Reported measurements

formula, source, static permittivity
"SiO2 (α-quartz, unclamped, in the basal plane)", lab-measured, 4.52
"SiO2 (α-quartz, along c, 298 K)", lab-measured, 4.7
"(PbMg0.3333Nb0.6667O3)0.58(PbTiO3)0.42 (eps33, constant stress, along poling axis)", lab-measured, 660
"ZnS (P63mc, α, wurtzite, in the basal plane)", lab-measured, 8.6
"TiTe3O8 (ceramic, at 5 GHz, 5% porosity, 298 K)", lab-measured, 50
MgF2 (film), lab-measured, 5.5
"Al2O3 (ceramic, 99.5% Al2O3 substrate, at 1 MHz)", lab-measured, 9.9
"LiBr (Fm-3m, NaCl type)", lab-measured, 13.2
"SiO2 (amorphous, fused quartz, at 3.0 GHz, 298 K)", lab-measured, 3.78
"Ba4Nd8.4Bi0.933Ti18O54 (ceramic, at microwave frequencies)", lab-measured, 83
"Ba5Nb3TaO15 (ceramic, microwave frequency)", lab-measured, 37.2
"FeCO3 (siderite, mineral, radio to microwave frequency)", lab-measured, 7